Measured properties

Task: give the experimental result for ZrS2 (hexagonal).
Answer: density 3.9 g/cm³